| composition | melting point [°C], measured |
|---|---|
| WO3 | 1470 |